Measured properties

## MgO (substrate material)
Measured results
Young's modulus: 300 GPa

## SiO2 (amorphous, fused silica, 298 K)
Measured results
Young's modulus: 70 GPa

## B4C (ceramic, typical value)
Measured results
Young's modulus: 448 GPa

## CoCrFeMnNi (polycrystal, fcc, diffraction modulus of oriented grains in polycrystal, along [111])
Measured results
Young's modulus: 223 GPa

## Be (293 K)
Measured results
Young's modulus: 293 GPa

## Cu (polycrystal, 298 K)
Measured results
Young's modulus: 126 GPa

## Al2O3 (R-3c, polycrystal, alpha, 298 K)
Measured results
Young's modulus: 409 GPa

## SiC (ceramic, α, 293 K)
Measured results
Young's modulus: 379 GPa

## Cu (wire)
Measured results
Young's modulus: 110 GPa

## Cu (polycrystal, commercial purity C11000, 478 K)
Measured results
Young's modulus: 103 GPa

## AgCl0.5Br0.5 (cubic)
Measured results
Young's modulus: 20 GPa

## W (bcc, 293 K)
Measured results
Young's modulus: 410 GPa